Q: What Young's modulus has been measured for MgO (ceramic, 811 K)?
A: 262 GPa.

Task: give the experimental result for Th (polycrystal, 298 K).
Answer: Young's modulus 78.3 GPa